Experiment gives Mn3Ga (I4/mmm, D022) a unit cell of a = 3.901 Å, c = 7.12 Å.

Experiment gives Fe2Ti3O9 (P6322, pseudorutile) a unit cell of a = 14.375 Å, c = 4.615 Å.